composition	Curie temperature (experimental) [K]
FeRhW0.0833	1051
ThCo5.2	560
Co (hcp transforms to fcc on heating)	1390
FeMn2O4 (tetragonal spinel)	393
La0.5Sm0.1Sr0.4Mn0.9In0.1O3	261
Fe2.01N (ζ-Fe2N, distorted hexagonal)	83
Co0.60Ga0.40 (quenched sample)	203
CoMn2O4	85
La0.8Ca0.2MnO3	230
Gd2Co14B (powder)	1050
EuSe (Fm-3m, NaCl type, ferromagnetic below this, antiferromagnetic above up to 4.6 K)	2.8
Pr2Co15Mn2	929
Ni71.6Al20.8Fe7.6 (Fm-3m, powder, disordered fcc (γ), disordered by ball milling)	320
Nd2PdSi3	16
Gd3Fe5O12	556
Ca2FeMoO6 (P21/c)	350